Experimental results

Task: give the experimental result for Fe (Im-3m, bcc, 300 K).
Answer: saturation magnetisation 2.18 T

Q: What saturation magnetisation has been measured for Fe3O4 (cubic)?
A: 0.63 T.

Task: give the experimental result for BaFe12O19 (P63/mmc, film, M-type hexaferrite (magnetoplumbite), approximate, RF diode sputtered film).
Answer: saturation magnetisation 0.352 T

Q: What saturation magnetisation has been measured for Y2.35Eu0.65Fe3.8Ga1.2O12 (film, garnet, epitaxial film, 298 K)?
A: 0.016 T.

Task: give the experimental result for Y3Fe5O12 (Ia-3d, garnet).
Answer: saturation magnetisation 0.1751 T

Q: What saturation magnetisation has been measured for Fe (Im-3m, film, bcc, sputtered)?
A: 2.011 T.

Task: give the experimental result for Eu1.45Y0.45Ca1.1Fe3.9Si0.6Ge0.5O12 (Ia-3d, film, garnet).
Answer: saturation magnetisation 0.0218 T

Q: What saturation magnetisation has been measured for CuFe2O4 (0 K)?
A: 0.2 T.

Q: What saturation magnetisation has been measured for NiMnSb (F-43m, C1b)?
A: 0.929 T.

Q: What saturation magnetisation has been measured for Fe (approximate, bulk)?
A: 2.136 T.

Task: give the experimental result for Ni0.488Fe0.512 (50% Ni by weight).
Answer: saturation magnetisation 1.6 T

Task: give the experimental result for Ni0.444Co0.245Fe0.311 (baked, nominal composition).
Answer: saturation magnetisation 1.55 T

Q: What saturation magnetisation has been measured for Co (Fm-3m, fcc, 298 K)?
A: 1.88 T.

Task: give the experimental result for GdFeO3 (orthoferrite (perovskite), weak net moment of canted antiferromagnet, 298 K).
Answer: saturation magnetisation 0.00942 T

Task: give the experimental result for CrTe (298 K).
Answer: saturation magnetisation 0.302 T

Task: give the experimental result for (MnO)0.237(ZnO)0.236(Fe2O3)0.527 (ceramic, hot-pressed).
Answer: saturation magnetisation 0.3 T

Q: What saturation magnetisation has been measured for Co67Ni3Fe4Mo2B12Si12 (amorphous)?
A: 0.72 T.

Task: give the experimental result for Ni0.444Fe0.311Co0.245.
Answer: saturation magnetisation 1.55 T

Task: give the experimental result for Fe0.737Si0.164Al0.099 (9.5 wt% Si, 5.5 wt% Al).
Answer: saturation magnetisation 1 T

Task: give the experimental result for Fe (polycrystal, purified iron sheet, 99.95% Fe).
Answer: saturation magnetisation 2.15 T

Task: give the experimental result for Fe77.5Si10B12.5 (amorphous, as-quenched wire).
Answer: saturation magnetisation 1.6 T

Q: What saturation magnetisation has been measured for MnFe2O4 (Fd-3m, spinel, 293 K)?
A: 0.48 T.

Q: What saturation magnetisation has been measured for Lu2Co17 (P63/mmc, Th2Ni17 type, 4.2 K)?
A: 1.32 T.

Q: What saturation magnetisation has been measured for Ba3Co2Fe24O41 (ferroxplana, 298 K)?
A: 0.339 T.